Ac (enthalpy of atomisation at 298.15 K, 298.15 K) by measurement -> cohesive energy 406 kJ/mol
Al (enthalpy of sublimation) by measurement -> cohesive energy 326 kJ/mol
Yb (atomisation enthalpy at 298.15 K, 298 K) by measurement -> cohesive energy 152 kJ/mol
Ag (atomisation enthalpy at 25 C, 298 K) by measurement -> cohesive energy 285 kJ/mol
Cd (enthalpy of atomisation at 298 K, 298 K) by measurement -> cohesive energy 111 kJ/mol
Fe (atomisation enthalpy at 298 K, from standard state, 298 K) by measurement -> cohesive energy 416 kJ/mol
Sc (enthalpy of formation of monatomic gas at 298 K, 298 K) by measurement -> cohesive energy 379 kJ/mol
Pb (enthalpy of formation of gaseous atoms at 298 K, 298 K) by measurement -> cohesive energy 195 kJ/mol
PbO2 (298 K) by measurement -> cohesive energy 971 kJ/mol
Sr (sublimation enthalpy) by measurement -> cohesive energy 164 kJ/mol
Sb (sublimation enthalpy to monatomic gas at 298 K, 298 K) by measurement -> cohesive energy 262 kJ/mol
Al (standard enthalpy of atomization at 298 K, 298 K) by measurement -> cohesive energy 330 kJ/mol
Yb by measurement -> cohesive energy 151 kJ/mol
Ga (sublimation enthalpy) by measurement -> cohesive energy 273 kJ/mol
Sc (P63/mmc, hcp) by measurement -> cohesive energy 379 kJ/mol
Na (Im-3m, bcc, enthalpy of formation of monatomic gas) by measurement -> cohesive energy 110 kJ/mol
Sn (enthalpy of atomisation at 298 K, not 0 K, 298 K) by measurement -> cohesive energy 302 kJ/mol
Co (P63/mmc, hcp, sublimation enthalpy at 298 K, 298 K) by measurement -> cohesive energy 425 kJ/mol
Ce (enthalpy of atomization) by measurement -> cohesive energy 398 kJ/mol
Ni (enthalpy of atomisation, 298 K) by measurement -> cohesive energy 430 kJ/mol
Sn (enthalpy of atomization at 298.15 K, 298.15 K) by measurement -> cohesive energy 302 kJ/mol
Os (enthalpy of atomization at 298 K, from standard state, 298 K) by measurement -> cohesive energy 787 kJ/mol
Sc (atomisation enthalpy at 298.15 K, 298.15 K) by measurement -> cohesive energy 378 kJ/mol
Ni (enthalpy of atomisation at 25 C, 298 K) by measurement -> cohesive energy 430 kJ/mol
Co (enthalpy of atomization at 298 K, from standard state, 298 K) by measurement -> cohesive energy 428 kJ/mol
Co (enthalpy of atomization at 298 K, 298 K) by measurement -> cohesive energy 425 kJ/mol
Si (diamond, atomization enthalpy at 298 K, 298 K) by measurement -> cohesive energy 456 kJ/mol
Rb (atomization enthalpy at 0 K, 0 K) by measurement -> cohesive energy 82 kJ/mol
Li (atomisation enthalpy at 298 K, 298.15 K) by measurement -> cohesive energy 159 kJ/mol
Y (hexagonal, heat of sublimation, 298 K) by measurement -> cohesive energy 424 kJ/mol
Ta (enthalpy of atomization at 298 K, from standard state, 298 K) by measurement -> cohesive energy 782 kJ/mol
Au (fcc, heat of sublimation) by measurement -> cohesive energy 366 kJ/mol